Table 2. Band gap of some solids
Material	E_g (eV)
Cu3DyS3	1.6
CZTSe (Cu2ZnSnSe4)	1.0
Cu3LuS3	1.5
copper indium sulfide (CuInS2)	1.53